composition, source, defect level above the valence band [meV]
"SiC (acceptor, approximate, for Al)", lab-measured, 220
"GaP (acceptor, Fe3+ (d5), for Fe)", lab-measured, 700
"GaN (acceptor, Be-implanted and annealed, for Be)", lab-measured, 127
"SiC (6H, acceptor, k2 site, thermal activation energy, tentative assignment, for Al, 150 to 320 K)", lab-measured, 290
"Ge (acceptor, for B)", lab-measured, 11
"SiC (R3m, 15R, acceptor, third cubic site, for Al)", lab-measured, 223
"InN (film, acceptor, from free-to-acceptor emission, approximate, for Mg, 16 K)", lab-measured, 61
"SiC (4H, acceptor, hexagonal site, for B)", lab-measured, 280
"SiC (R3m, 15R, acceptor, cubic-like site, for Ga)", lab-measured, 320
GaAs (for Cu), lab-measured, 150
"SiC (P63mc, 6H, acceptor, hexagonal site, for Ga)", lab-measured, 317
"C (Fd-3m, diamond, acceptor, for B)", lab-measured, 368
"ZnSe (acceptor, for P)", lab-measured, 600
"Si (acceptor, activation energy, approximate, for B)", lab-measured, 45
"GaAs (acceptor, cation site, for Zn)", lab-measured, 31
"GaN (acceptor, approximate, thermal ionization at low densities, for Mg)", lab-measured, 200
GaAs (for Co), lab-measured, 160
"GaN (P63mc, 2H, acceptor, for Mg, 298 K)", lab-measured, 160
"CdS (acceptor, cation site, for Li)", lab-measured, 165
"CdTe (acceptor, substitutional on Cd site, for Li)", lab-measured, 58
"SiC (4H, acceptor, approximate value, for Al)", lab-measured, 200
"CdTe (acceptor on Te site, 1s3/2 ground state, for N)", lab-measured, 56
"GaN (acceptor, approximate, from tentatively identified discrete pair lines, for Mg)", lab-measured, 270
"GaAs (acceptor, As site, optical, for C)", lab-measured, 26